compound & method & second-harmonic coefficient [pm/V] \\
\hline
KTiOAsO4 (at 1064 nm, d15, relative to KTP) & experiment & 2.5 \\